Experimental results

Task: give the experimental result for Ni0.64Al0.36(CO3)0.18(OH)2(H2O)0.46 (layered double hydroxide).
Answer: formation enthalpy -987.3 kJ/mol

Q: What formation enthalpy has been measured for Mg(ClO4)2(H2O)2?
A: -1218.7 kJ/mol.

Q: What formation enthalpy has been measured for Dy2O3 (298 K)?
A: -1866 kJ/mol.

Q: What formation enthalpy has been measured for P4S3 (relative to red phosphorus, 298 K)?
A: -155 kJ/mol.